In the laboratory, Cu (commercial purity, 273 K) shows a thermal conductivity of 385 W/(m K).